Experimental results

compound	melting point (measured) [°C]
TiCl2 (P-3m1, CdI2 type)	1035
Ni3Al	1397
GaS	962
Sb2S3 (antimonite (stibnite))	546
CoCl2(H2O)6	54
HCl (solid)	-115
La3Ga5.5Ta0.5O14 (P321, Ca3Ga2Ge4O14 type, approximate, congruent)	1500
Na2B4O7(H2O)10 (borax, loss of 8 H2O listed at 60 C)	75
B5H9	-47
CaSO4	1449
SO3 (α)	62.3
U2AlCo2 (P4/mbm, U3Si2 type, incongruent, peritectic)	910
TiO2 (tetragonal)	1850
V7Al45 (incongruent)	688
FeSi (P213, B20, FeSi type)	1415
VN	2030
Os	3051
SiH4	-186
XeF6 (solid)	48
HfN (Fm-3m, rocksalt)	3330
Cu2In4Te7 (F-43m, sphalerite)	795
NbC	3615
LiTaO3 (congruent melt composition, slightly Ta-poor)	1650
Rh (fcc)	1963
Pd3Be2	1250
Al2O3 (R-3c, α)	2050
N4S4	180
HfC (Fm-3m, B1 NaCl)	3928
Ba(OH)2	417
K3Cu(CN)4	398
HgBr2 (orthorhombic)	236
W (Im-3m, bcc)	3390